Values from experiment

Experiment gives Mg6Cr2CO3(OH)16(H2O)4 (barbertonite, calculated from unit cell) a density of 2.11 g/cm³.

Experiments find that NaK2AlAs2 (orthorhombic, X-ray density) has a density of 2.85 g/cm³.

Experiments find that Te (hexagonal-rhombohedral, 293 K) has a density of 6.24 g/cm³.

Experiment gives Mg3Si4O10(OH)2 (talc, specific gravity of pigment) a density of 2.77 g/cm³.

Experiment gives Dy (printed as specific gravity) a density of 8.54 g/cm³.

Experiments find that CaFe0.5Re0.5O3 (perovskite, from unit-cell volume) has a density of 6.035 g/cm³.

Experiments find that SiO2 (fibrous silica (orthorhombic), 293 K) has a density of 1.98 g/cm³.

Experiment gives MgSiO3 (clinoenstatite, typical value for natural mineral) a density of 3.21 g/cm³.

Experiment gives Er2(SO4)3(H2O)8 a density of 3.22 g/cm³.

Experiments find that NaBr has a density of 3.211 g/cm³.

Experiments find that Sb (273 K) has a density of 6.67 g/cm³.

Experiments find that SrMn2Si2O7(OH)2(H2O) (Cmcm, calculated from X-ray cell, natural mineral) has a density of 3.68 g/cm³.

Experiment gives Zn3N2 (powder) a density of 6.2 g/cm³.

Experiments find that NH4MnO4 (orthorhombic, 283 K) has a density of 2.208 g/cm³.

Experiment gives K2ZrSi3O9(H2O) (P212121, umbite) a density of 2.79 g/cm³.

Experiment gives CaTiSiO5 (C2/c, sphene, 298 K) a density of 3.523 g/cm³.